Mg2Al4Si5O18 (Cccm, at 589 nm, cordierite, synthetic, least principal value) was studied experimentally, and its refractive index equals 1.522.

As measured, Ba(OH)2(H2O)8 (at 589 nm) is found to have a refractive index of 1.47.